Experiments find that W (polycrystal, arc-melted, 99.51% purity, for C, 1473 to 1873 K) has a diffusion prefactor D0 of 0.0891 cm²/s.
Experiment gives Fe (Fm-3m, γ, for Ni) a diffusion prefactor D0 of 0.5 cm²/s.
Experiments find that NaCl (saturation value, fully associated complexes, for Pb, 594 to 801 K) has a diffusion prefactor D0 of 0.015 cm²/s.
Experiment gives V (α, for H, 163 to 403 K) a diffusion prefactor D0 of 0.00044 cm²/s.
Experiment gives UO2 (fluorite, single gas atoms at low damage and gas concentration, recommended relation, for Xe) a diffusion prefactor D0 of 0.5 cm²/s.
Experiment gives Fe (polycrystal, γ, for V, 1393 to 1653 K) a diffusion prefactor D0 of 0.28 cm²/s.
Experiment gives Al (for Si, 753 to 893 K) a diffusion prefactor D0 of 2.48 cm²/s.
Experiment gives Au0.5Ni0.5 (polycrystal, for Ni) a diffusion prefactor D0 of 0.09 cm²/s.